Experiment gives Al2O3(H2O) (Pnma, diaspore, 298 K) a formation enthalpy of -2000 kJ/mol. Experiment gives Ca3Al2(OH)12 (298 K) a formation enthalpy of -5537.3 kJ/mol. Experiments find that NiS (298 K) has a formation enthalpy of -93 kJ/mol. Experiment gives Si3N4 (P31c, α) a formation enthalpy of -828.9 kJ/mol.